Values from experiment

formula & method & melting point [°C] \\
\hline
W & experiment & 3400 \\
NaBSiO4 (isometric) & experiment & 760 \\
TlNO3 & experiment & 206 \\
FeCl3 (R-3, melts with decomposition) & experiment & 303.9 \\
Zr3Si2 (incongruent (peritectic)) & experiment & 2215 \\
Sb2O3 (orthorhombic) & experiment & 656 \\
ZnAs2 (under arsenic vapour pressure) & experiment & 768 \\
Os & experiment & 3033 \\
NaOH & experiment & 327.6 \\
BaCl2 & experiment & 961 \\
Cr7C3 (trigonal) & experiment & 1782 \\
ZrC & experiment & 3520 \\
Sn2P2S6 (congruent) & experiment & 790 \\
FeS (approximate) & experiment & 1190 \\
LaMg & experiment & 743 \\
TiC (cubic) & experiment & 3150 \\
Eu2SnS5 (orthorhombic, incongruent) & experiment & 978 \\
Sm & experiment & 1070 \\
Ga & experiment & 30.15 \\
H3NBH3 & experiment & 104.5 \\
XeFSb2F11 (monoclinic) & experiment & 63 \\
Au0.563Cu0.437 (congruent, solidus equals liquidus, 80 wt% Au) & experiment & 911 \\
GaCl3 & experiment & 78 \\
HNO3(H2O) (Pna21) & experiment & -37.7 \\
CoAs (CoP type) & experiment & 1180 \\
CuInSe2 (I-42d, chalcopyrite) & experiment & 986 \\
LiF & experiment & 846 \\
Pr (bcc) & experiment & 931 \\
B8H12 & experiment & -20 \\
SmS (approximate) & experiment & 2300 \\
V3B2 (congruent) & experiment & 2070 \\
CaMoO4 (I41/a) & experiment & 1430 \\